Fe3Al2Si3O12 (polycrystal, almandine garnet, 298 K) was studied experimentally, and its thermal conductivity equals 3.31 W/(m K).

As measured, Si3N4 (ceramic, sintered, with sintering aids, average of commercial grades) is found to have a thermal conductivity of 28 W/(m K).

BN (crystalline BN, perpendicular to deposition plane, along c, 100 K) was studied experimentally, and its thermal conductivity equals 2.5 W/(m K).

As measured, BN (ceramic, hexagonal, hot-pressed, perpendicular to pressing direction, 1273 K) is found to have a thermal conductivity of 26.8 W/(m K).

As measured, Pb0.5In0.5 (approximate, composition converted from wt%, 77 K) is found to have a thermal conductivity of 9.1 W/(m K).

U (sintered, 99.9% U-238, 773 K) was studied experimentally, and its thermal conductivity equals 30.3 W/(m K).

ZrO2 (temperature not stated; listed under fluorite structure) was studied experimentally, and its thermal conductivity equals 1.7 W/(m K).

As measured, Te (along c, 573.2 K) is found to have a thermal conductivity of 2.4 W/(m K).

As measured, CaAl12O19 (P63/mmc, magnetoplumbite, 1573 K) is found to have a thermal conductivity of 4 W/(m K).

InSb (1e+16 carriers per cm³, p-type, 77 K) was studied experimentally, and its thermal conductivity equals 110 W/(m K).

Ti (engineering material) was studied experimentally, and its thermal conductivity equals 20 W/(m K).

As measured, H2O (ice, 173 K) is found to have a thermal conductivity of 3.5 W/(m K).

As measured, Cr2B5 (293 K) is found to have a thermal conductivity of 18 W/(m K).

As measured, Al (250 K) is found to have a thermal conductivity of 235 W/(m K).

Al (99% Al, 291 K) was studied experimentally, and its thermal conductivity equals 201 W/(m K).

As measured, B (194 K) is found to have a thermal conductivity of 54 W/(m K).